Reported measurements

Measurements on Zr (α (hexagonal)) yield a linear thermal expansion coefficient of 5.8 10⁻⁶/K.
Measurements on Co (P63/mmc, hcp, directional average, 293 K) yield a linear thermal expansion coefficient of 12.8 10⁻⁶/K.
Measurements on PbTe (473 K) yield a linear thermal expansion coefficient of 19.74 10⁻⁶/K.
By experiment, one obtains for HfC (298 to 1273 K) a linear thermal expansion coefficient of 6.25 10⁻⁶/K.
By experiment, one obtains for Fe0.7325Al0.2675 (15 wt% Al, well-annealed, provisional value, 1300 K) a linear thermal expansion coefficient of 25 10⁻⁶/K.
Measurements on Al2SiO5 (sillimanite, 293 K) yield a linear thermal expansion coefficient of 6.58 10⁻⁶/K.
By experiment, one obtains for InAs (F-43m, zincblende) a linear thermal expansion coefficient of 5.3 10⁻⁶/K.
Measurements on ZrSiO4 (I41/amd, zircon, in the basal plane, 293 K) yield a linear thermal expansion coefficient of 4 10⁻⁶/K.
Measurements on Sb (rhombohedral, 298 K) yield a linear thermal expansion coefficient of 11 10⁻⁶/K.
By experiment, one obtains for Sr3B2SiO8 (powder, along a, 298 K) a linear thermal expansion coefficient of -1.3 10⁻⁶/K.
Measurements on Al0.5Ga0.5PO4 (low cristobalite, orthorhombic, mean below transition to cubic phase, along b) yield a linear thermal expansion coefficient of 22.4 10⁻⁶/K.
Measurements on Cr2O3 (R-3c, corundum, 273 to 1673 K) yield a linear thermal expansion coefficient of 9.6 10⁻⁶/K.
By experiment, one obtains for Hf (293 to 673 K) a linear thermal expansion coefficient of 6.3 10⁻⁶/K.
Measurements on Cu2O (cuprite, along a) yield a linear thermal expansion coefficient of 1.9 10⁻⁶/K.
By experiment, one obtains for Ta (70 K) a linear thermal expansion coefficient of 3.7 10⁻⁶/K.
Measurements on NaCl (fcc, 293 K) yield a linear thermal expansion coefficient of 39.7 10⁻⁶/K.